Measured properties

Experiments find that GdFeO3 (Fe sublattice ordering) has a Néel temperature of 663 K.
Experiment gives La0.5Ca0.5MnO3 (approximate, on cooling; charge-order transition from ferromagnetic state) a Néel temperature of 155 K.
Experiment gives UGeS (P4/nmm, powder, PbFCl type) a Néel temperature of 88 K.
Experiment gives EuTe4 (film, ~40 nm epitaxial film on Si(100)) a Néel temperature of 7.1 K.
Experiments find that CrTiNdO5 (Pbam, Nd sublattice, for Nd) has a Néel temperature of 13 K.
Experiments find that Mn (Fm-3m, fcc) has a Néel temperature of 580 K.
Experiments find that UO2 (Fm-3m, CaF2 type) has a Néel temperature of 31 K.
Experiment gives ErFeO3 a Néel temperature of 620 K.
Experiments find that LaCrO3 has a Néel temperature of 282 K.
Experiments find that CePt5 (P6/mmm, CaCu5 type) has a Néel temperature of 1 K.
Experiments find that GdAlO3 (perovskite type) has a Néel temperature of 4 K.
Experiments find that Cr0.9901Ni0.0099 has a Néel temperature of 207 K.